YRh₄B₄ has an energy gap of 0 eV. It is a metal.

Cr₃B₄ is a metallic conductor, and has no energy gap.